Measured properties

| compound | formation enthalpy [kJ/mol], experimental |
|---|---|
| La2Se3 (cubic, 298 K) | -933 |
| Ca2SiO4 (β, 298 K) | -2310 |
| Mg2Al4Si5O18 (cordierite, 298 K) | -9170 |
| Cr(OH)3 (amorphous) | -976 |
| NH4F (solid, 298 K) | -464 |
| MnO (nonstoichiometric compound, 298 K) | -385 |
| Ag2O (298 K) | -32 |
| MoS3 (298 K) | -257 |
| CaMoO3 | -1240 |
| MnCO3 (amorphous, 298 K) | -883 |
| Sb2O4 (cervantite, 298.15 K) | -908 |
| CdSe (α, 298.15 K) | -146 |
| Se (amorphous, vitreous, 298 K) | 5 |
| CeO2 | -1090 |
| B10H14 (298 K) | -29 |
| Na0.12UO2.95 (298.15 K) | -1250 |
| Pr2O3 | -1820 |
| CaAl2Si2O8 (hexagonal anorthite, 298 K) | -4200 |
| AuBr (298 K) | -14 |
| Cd(OH)2 (298 K) | -557 |
| KMg3AlSi3O10F2 (298.15 K) | -6390 |
| WSi2 (298 K) | -94 |
| Pt3Sn | -200 |
| AgCd (298 K) | -11 |